Values from experiment

formula, source, thermal conductivity [W/(cm K)]
"GaSb (near-intrinsic, 300 K)", measured, 0.33
"AgBr (cubic, 313.2 K)", measured, 0.0071
"GaN (freestanding bulk, low dislocation density)", measured, 2.3
Fe (500 K), measured, 0.62
"Y3Al5O12 (ceramic, 473 K)", measured, 0.067
"InAs0.2P0.8 (n-type, 300 K)", measured, 0.19
"FeSi2 (polycrystal, 1273 K)", measured, 0.037
"SiO2 (amorphous, quartz glass, 298.2 K)", measured, 0.0138